Laboratory data

composition, source, unit cell
"Pd3S (orthorhombic high-temperature phase, quenched)", measured, "a = 6.088 Å, b = 5.374 Å, c = 7.453 Å"
YFeO3 (orthorhombic Pbnm), measured, "a = 5.278 Å, b = 5.584 Å, c = 7.603 Å"